Experiments find that BaSiO3 (amorphous, 22Na tracer, glass, for Na, 928 K) has a diffusion coefficient of 2e-12 cm²/s.
Experiments find that Fe (Im-3m, α, chemical diffusion, extrapolated to zero Zn, ferromagnetic, for Zn, 873 K) has a diffusion coefficient of 1.7e-15 cm²/s.
Experiment gives Pr (polycrystal, β, for Co, 1092 K) a diffusion coefficient of 4.9e-05 cm²/s.
Experiment gives La0.9Sr0.1FeO3 (tracer diffusion, for O, 1173 K) a diffusion coefficient of 2.65e-09 cm²/s.
Experiment gives Sn (for Ni, along c, 443 K) a diffusion coefficient of 0.000147 cm²/s.
Experiments find that Cu0.983In0.017 (intrinsic diffusion coefficient, for In, 1089 K) has a diffusion coefficient of 1.1e-09 cm²/s.
Experiment gives Al (interdiffusion, 0.84 at.% Zn initially, for Zn, 828 K) a diffusion coefficient of 5e-09 cm²/s.
Experiments find that Gd (α, at 90% of melting temperature, for N) has a diffusion coefficient of 2.2e-06 cm²/s.